formula, source, unit cell
"KMnF3 (I4/mcm, tetragonal, below Tc1, 95 K)", experimental, "a = 5.885 Å, c = 8.376 Å"